composition, source, density [g/cm³]
Fe (specific gravity of solid metal), measured, 7.9
Co3(AsO4)2(H2O)8 (erythrite), measured, 3.06
CoS2 (Pa-3), measured, 4.732
"ThTi2O6 (C2/c, α, synthetic, flux method)", measured, 6.462
"Ag (Fm-3m, fcc, from unit cell)", measured, 10.5
"ZnCO3 (calamine, average for mineral)", measured, 4.4
"Cu2V2O7 (C2/c, β (ziesite), measured specific gravity, synthetic)", measured, 3.86
"CaF2 (fluorite, given as specific gravity)", measured, 3.2
"Na2SO4(H2O)10 (mirabilite, printed as specific gravity)", measured, 1.5
"Cs2SO4 (orthorhombic, 293 K)", measured, 4.24
Na4Al3Si3O12Cl (sodalite), measured, 2.3
CuSnCrS4 (cubic), measured, 4.51
"Na2B4O7(H2O)5 (tincalconite, specific gravity)", measured, 1.9
"Am (P63/mmc, dhcp, 298 K)", measured, 13.61
"MgO(Al2O3)3.5 (Fd-3m, spinel, given as specific gravity)", measured, 3.61
"Ca0.25Sr0.2Ba0.55Fe11.8La0.2O19 (P63/mmc, ceramic, magnetoplumbite)", measured, 5.43
Al4Ce, measured, 4.05
"InSb (F-43m, zinc-blende)", measured, 5.77
"Al2O3 (ι, orthorhombic)", measured, 3
"B (α, 298 K)", measured, 2.46
"Ni (commercially pure, 293 K)", measured, 8.9
Co(ReO4)2, measured, 5.33
"Rb2SeO4 (orthorhombic, 273 K)", measured, 3.9
"Pb2Bi2S5 (cosalite, printed as specific gravity)", measured, 6.5
"Pt (Fm-3m, fcc, calculated from the unit cell, 273 K)", measured, 21.46
MnO(OH), measured, 4.3
RbIO3 (305 K), measured, 4.471
"ZnMoTeO6 (orthorhombic, directly measured, not from cell)", measured, 5.3
MnTiF6(H2O)6 (R-3m), measured, 1.93
"Ag16Pb4Sb25As15S72 (jasrouxite, calculated from X-ray cell)", measured, 4.87
U4O9, measured, 11.21
W (298 K), measured, 19.22